| Crystal | Eg (eV) |
|---|---|
| Be5Ir | 0 |
| CeIr3 | 0 |
| UIr2 | 0 |
| Ir2La | 0 |
| BaIrO3 | 0.15 |
| IrAsSb | 0.4 |